Values from experiment

## CaCO3 (aragonite, third principal axis)
Measured results
linear thermal expansion coefficient: 10.2 10⁻⁶/K

## Gd3Ga5O12 (Ia-3d, garnet, 298 K)
Measured results
linear thermal expansion coefficient: 7.5 10⁻⁶/K

## BaZr0.7Ce0.2Y0.1O3 (oxygen-deficient, dry Ar, cooling 3 K/min, 1023 to 1253 K)
Measured results
linear thermal expansion coefficient: 9.3 10⁻⁶/K

## W (wire)
Measured results
linear thermal expansion coefficient: 4.5 10⁻⁶/K

## La2NiO4 (oxygen content 4+delta, 298 to 1273 K)
Measured results
linear thermal expansion coefficient: 13 10⁻⁶/K

## BeO (along a, 301 to 747 K)
Measured results
linear thermal expansion coefficient: 7.8 10⁻⁶/K

## UO2 (1073 to 1523 K)
Measured results
linear thermal expansion coefficient: 12.6 10⁻⁶/K

## WC (ceramic, typical value)
Measured results
linear thermal expansion coefficient: 5.8 10⁻⁶/K

## Nb2AsC (polycrystal, 211 MAX phase)
Measured results
linear thermal expansion coefficient: 7.3 10⁻⁶/K

## LiF (Fm-3m, NaCl structure, 800 K)
Measured results
linear thermal expansion coefficient: 49.4 10⁻⁶/K

## Ti (commercially pure, grade 1, 298 K)
Measured results
linear thermal expansion coefficient: 8.6 10⁻⁶/K

## V (Im-3m, bcc)
Measured results
linear thermal expansion coefficient: 8.5 10⁻⁶/K

## SiC
Measured results
linear thermal expansion coefficient: 4.86 10⁻⁶/K

## SiO2 (amorphous, silica glass)
Measured results
linear thermal expansion coefficient: 0.55 10⁻⁶/K

## Al (298 to 573 K)
Measured results
linear thermal expansion coefficient: 25.3 10⁻⁶/K

## Cr (film, electrodeposited from chromic acid, 293 to 1073 K)
Measured results
linear thermal expansion coefficient: 9.8 10⁻⁶/K

## FeF2 (P42/mnm, rutile, in the basal plane, 683 K)
Measured results
linear thermal expansion coefficient: 28.3 10⁻⁶/K

## Mo (polycrystal, 1545 K)
Measured results
linear thermal expansion coefficient: 7.583 10⁻⁶/K

## SiO2 (quartz, along c, 75 K)
Measured results
linear thermal expansion coefficient: 2.25 10⁻⁶/K

## MgO (in air, 293 to 2573 K)
Measured results
linear thermal expansion coefficient: 18.6 10⁻⁶/K

## Pt0.9Ir0.1 (673 K)
Measured results
linear thermal expansion coefficient: 10.02 10⁻⁶/K

## Ta2AlC (along c)
Measured results
linear thermal expansion coefficient: 6.4 10⁻⁶/K

## GaAs (zincblende, 300 K)
Measured results
linear thermal expansion coefficient: 5.9 10⁻⁶/K

## Au (700 K)
Measured results
linear thermal expansion coefficient: 16.4 10⁻⁶/K